Band gap
- UPt2Ge2: 0 eV
- Al10V: 0 eV